Laboratory data

RbF (Fm-3m, polycrystal, NaCl structure, Voigt-Reuss-Hill average of single-crystal constants, 298 K) by measurement -> shear modulus 12.84 GPa
Dy (α, 298 K) by measurement -> shear modulus 24.7 GPa
C (Fd-3m, diamond) by measurement -> shear modulus 535.7 GPa
Mg1.86Fe1.08Ca0.06Al2Si3O12 (garnet, 298 K) by measurement -> shear modulus 94.9 GPa
Hf by measurement -> shear modulus 52.9 GPa
BN (cubic (c-BN)) by measurement -> shear modulus 405 GPa
Fe (polycrystal, annealed) by measurement -> shear modulus 82.38 GPa
CsCdBr3 (P63/mmc, G44=G55, approximate) by measurement -> shear modulus 4.5 GPa